Reported measurements

## Ga2O3 (β, donor, ionisation energy from fit to carrier density and mobility, approximate, for Si)
Measured results
defect level below the conduction band: 30 meV

## ZnSe (F-43m, zincblende, donor, Zn site, 1s ground state, for Ga)
Measured results
defect level below the conduction band: 28 meV